## BaAgF4 (I4/mcm, KBrF4 type)
Lab-measured results
unit cell: a = 6.038 Å, c = 11.46 Å

## CaTh(PO4)2 (brabantite)
Lab-measured results
unit cell: a = 6.726 Å, b = 6.933 Å, c = 6.447 Å

## Al2O3 (R-3c, sapphire, synthetic, 298 K)
Lab-measured results
unit cell: a = 4.759 Å, c = 12.991 Å

## Y2Ir2O7 (Fd-3m, ceramic, pyrochlore)
Lab-measured results
unit cell: a = 10.2 Å

## AlN (P63mc, film, wurtzite, MBE film on Si (111), relaxed)
Lab-measured results
unit cell: c = 4.98 Å

## LiGaS2
Lab-measured results
unit cell: a = 6.513 Å

## B (tetragonal (tP50), approximate value)
Lab-measured results
unit cell: a = 8.75 Å, c = 5.06 Å

## DyFe4Ge2 (P42/mnm, ZrFe4Si2 type)
Lab-measured results
unit cell: a = 7.303 Å, c = 3.865 Å

## NaCa2Co2(VO4)3 (Ia-3d, garnet)
Lab-measured results
unit cell: a = 12.431 Å

## NaReF6 (cubic)
Lab-measured results
unit cell: a = 8.18 Å

## La (Fm-3m, fcc, phase stable above 310 C)
Lab-measured results
unit cell: a = 5.3 Å

## MgCa4Al4(PO4)6(OH)4(H2O)12 (montgomeryite, monoclinic)
Lab-measured results
unit cell: a = 10.004 Å

## Ba4Cd3Tb2S10 (orthorhombic)
Lab-measured results
unit cell: a = 4.164 Å, b = 17.916 Å, c = 26.581 Å

## Co3(SeO3)3(H2O) (powder)
Lab-measured results
unit cell: a = 8.12 Å, b = 8.438 Å, c = 8.534 Å

## SiO2 (β-tridymite, above 200 °C)
Lab-measured results
unit cell: a = 5.03 Å, c = 8.22 Å

## Ag2O (Pn-3m, cubic)
Lab-measured results
unit cell: a = 4.72 Å